GaP (at 1150 nm) was studied experimentally, and its refractive index equals 3.1.
CaMoO4 (at 587.56 nm, along c, 292.65 K) was studied experimentally, and its refractive index equals 1.989.
As measured, MgCl2(H2O)6 (at 589 nm, greatest principal value) is found to have a refractive index of 1.528.
KCu(CN)2 (at 589 nm, middle principal value) was studied experimentally, and its refractive index equals 1.705.